Experimental results

formula & method & unit cell \\
\hline
Al(H2O)6RuCl6(H2O)4 (monoclinic) & experiment & a = 10.492 Å, b = 11.415 Å, c = 7.069 Å \\
Li8Ga5Ge3 (cubic) & experiment & a = 6.13 Å \\
HoYTi2O7 (Fd-3m) & experiment & a = 10.096 Å \\
SrCO3 (aragonite type, axes in printed order, longest first, not the Pnma setting) & experiment & a = 8.414 Å, b = 6.029 Å, c = 5.107 Å \\